{"formula": "PbAs2S4 (sartorite)", "source": "measured", "density [g/cm³]": 4.98}
{"formula": "SiC (ceramic, 6H, alpha SiC, mainly 6H, grain size 4 um)", "source": "measured", "density [g/cm³]": 3.226}